Reported measurements

composition	Young's modulus (experimental) [GPa]
C (film, diamond, ultrananocrystalline, 2-5 nm grains)	990
C (Fd-3m, diamond)	1000
Pd (quasi-isotropic, 298 K)	128.23
Gd3Ga5O12 (Ia-3d, garnet, average from measured elastic constants)	225
Sn (β)	54
Si3N4 (hexagonal)	330
SiC (ceramic, hot pressed, typical of literature values, 293 K)	440
Si3N4 (amorphous, film)	270
Y1.82Th0.09O2.91 (ceramic, single-phase Y2O3 + 9 mol% ThO2, under 1% porosity, 973 K)	159.8
Gd3Sc2Ga3O12	205
SiC (ceramic, densified with 1.65 wt% Al at 1950 C, mixed 6H/4H/15R polytypes, 298 K)	431
MoSi2	439.7